Experimental results

Experiment gives Ti2.63Ru3.4Ir1.6B2.37 (P4/mbm, 298 K) a unit cell of a = 9.18 Å, c = 2.944 Å. Experiments find that Hf5Sn3 (P63/mcm, D8_8) has a unit cell of a = 8.36 Å, c = 5.71 Å. Experiment gives Pb3.3Bi1.8S6 (xilingolite) a unit cell of a = 13.65 Å, b = 4.078 Å, c = 20.68 Å. Experiments find that CeNi2 (Fd-3m, C15 Cu2Mg type) has a unit cell of a = 7.202 Å. Experiments find that Al(OH)3 (nordstrandite) has a unit cell of a = 8.758 Å, b = 5.069 Å, c = 10.244 Å. Experiments find that AlDy3Ge3 (Pmcn setting) has a unit cell of a = 17.266 Å, b = 8.175 Å, c = 5.999 Å. Experiment gives PbTeO3 (matthiasweilite, triclinic) a unit cell of a = 7.026 Å, b = 10.634 Å, c = 11.996 Å. Experiment gives TaC (Fm-3m, B1) a unit cell of a = 4.456 Å. Experiments find that Ag2Mo3O10 (triclinic) has a unit cell of a = 7.6 Å, b = 8.3 Å, c = 11.34 Å. Experiments find that Pb3SO6 (γ, orthorhombic, 973 K) has a unit cell of b = 11.969 Å. Experiment gives Ni21U2B6 (Fm-3m, Cr23C6 type (tau)) a unit cell of a = 10.647 Å. Experiment gives Fe2O3 (δ) a unit cell of a = 5.1 Å, c = 4.419 Å.